Reported measurements

When Ti2O3 (R-3c, corundum) is measured, the formation enthalpy is -1537 kJ/mol.

Researchers measured SnI2(NH3)2 and found that its formation enthalpy is -378 kJ/mol.

When FeS2 (marcasite, 298 K) is measured, the formation enthalpy is -169.4 kJ/mol.

When ThC2 (monoclinic, 298 K) is measured, the formation enthalpy is -122.2 kJ/mol.

When Cr2O3 (rhombohedral, 298 K) is measured, the formation enthalpy is -1141 kJ/mol.

Researchers measured HoI3 (298 K) and found that its formation enthalpy is -623 kJ/mol.

Researchers measured Mg(NO3)2(H2O)6 (P21/c, 298 K) and found that its formation enthalpy is -2613.3 kJ/mol.

Researchers measured CrS (298 K) and found that its formation enthalpy is -155.7 kJ/mol.